Experiments find that TiC (for Ti-C) has a bond length of 2.15 Å.
Experiments find that ThB6 (Pm-3m, CaB6 type, for B-B) has a bond length of 1.703 Å.
Experiments find that RbIO3 (three equal bonds, for I-O) has a bond length of 1.8 Å.
Experiment gives In2Mo6Se6 (P63/m, Tl2Mo6Se6 type, within Mo3 triangle, for Mo-Mo) a bond length of 2.661 Å.